Values from experiment

[lab-measured] Mg2CO3(OH)2(H2O)3 (monoclinic): density = 2.04 g/cm³